Laboratory data

Kr (Fm-3m, fcc, 4 K) | measured | unit cell a = 5.64 Å
SmS0.6As0.4 (298 K) | measured | unit cell a = 5.77 Å
Tl2CaBa2Cu2O8 (rounded value) | measured | unit cell c = 29 Å
In2Te3 (α) | measured | unit cell a = 18.5 Å
Sr3Al12Nd10Si18O18N36 (cubic) | measured | unit cell a = 13.329 Å
ZnTe (bulk value) | measured | unit cell a = 6.1 Å
CoMn2O4 (tetragonal spinel) | measured | unit cell a = 8.04 Å
Al11Cr2 (monoclinic) | measured | unit cell a = 12.88 Å, b = 7.652 Å, c = 10.639 Å
CdGeAs2 (I-42d, chalcopyrite, 298 K) | measured | unit cell a = 5.943 Å, c = 11.217 Å
Rb0.50Cs0.50NO3 (hexagonal lattice, 298 K) | measured | unit cell a = 10.71 Å, c = 7.602 Å
PbCrO4 (tetragonal, high-temperature form stable above 783 C) | measured | unit cell a = 6.74 Å, c = 13.97 Å
Mn2.6065Fe0.3935O4 (tetragonally distorted spinel, pseudocubic spinel cell, c/a 1.126, quenched from 1400 C in 0.001 atm O2) | measured | unit cell a = 8.196 Å
CuV2O6 (triclinic, C-1 setting) | measured | unit cell a = 9.168 Å, b = 3.543 Å, c = 6.478 Å
Na2Cu(SO4)2(H2O)2 (kröhnkite) | measured | unit cell a = 5.78 Å, b = 12.62 Å, c = 5.46 Å
CsCuCl3 (β, hexagonal, 293 K) | measured | unit cell a = 7.216 Å, c = 18.178 Å
HfSe2 (film, 1-6 monolayers, MBE on AlN(0001)) | measured | unit cell a = 3.78 Å